## Gd2SiO5
Lab-measured results
refractive index: 1.9

## HAl(UO2)4(PO4)4(H2O)40 (at 589 nm, uranospathite)
Lab-measured results
refractive index: 1.5

## Ag3SbS3 (at 1060 nm, in the basal plane, 293 K)
Lab-measured results
refractive index: 2.9

## K (at 589 nm)
Lab-measured results
refractive index: 0.07

## Ni6Co2(CO3)(OH)16(H2O)4 (at 589 nm, comblainite, along c)
Lab-measured results
refractive index: 1.7

## Al5(PO4)3(SO4)(OH)4(H2O)4 (at 589 nm, kribergite, middle principal value)
Lab-measured results
refractive index: 1.5

## MgSO4(H2O)6 (at 589 nm, hexahydrite, low birefringence)
Lab-measured results
refractive index: 1.4

## SiO2 (at 28650 nm, α-quartz, along c)
Lab-measured results
refractive index: 3.6